- LiAs (for As-As): bond length (lab-measured) 2.45 Å
- La (Fm-3m, β, for La-La, 293 K): bond length (lab-measured) 3.751 Å
- ThSi2 (α, for Th-Si): bond length (lab-measured) 3.15 Å
- RuSb2 (loellingite, for Sb-Sb, 298 K): bond length (lab-measured) 2.863 Å
- Tl (hcp, for Tl-Tl): bond length (lab-measured) 3.4 Å
- CuFeO2 (R-3m, delafossite, for Fe-O): bond length (lab-measured) 2.033 Å
- Dy65Al35 (amorphous, asymmetric line shape analysis, for Dy-Al, 200 K): bond length (lab-measured) 3.1 Å
- Cr(NH3)6MnF6 (six equal bonds, for Mn-F): bond length (lab-measured) 1.922 Å
- V7O13 (P-1, Magnéli phase, triclinic, V6-V8 sites, in chain, metallic phase, for V-V, 298 K): bond length (lab-measured) 2.83 Å
- LuAsO4 (I41/amd, zircon, shorter of two rare-earth-oxygen distances, for Lu-O): bond length (lab-measured) 2.248 Å
- Ar (solid, for Ar-Ar): bond length (lab-measured) 3.76 Å
- CrP (Pnma, MnP type, for Cr-P): bond length (lab-measured) 2.4 Å
- N2H5ClO4 (C2/c, to O(2) site, for Cl-O): bond length (lab-measured) 1.415 Å
- Eu3O4 (CaFe2O4 type, Eu3+ site, octahedral, for Eu-O): bond length (lab-measured) 2.34 Å
- BiOI (for Bi-O): bond length (lab-measured) 2.33 Å
- GeP (I4mm, powder, tetragonal high-pressure phase (distorted NaCl), quenched, for Ge-P): bond length (lab-measured) 2.384 Å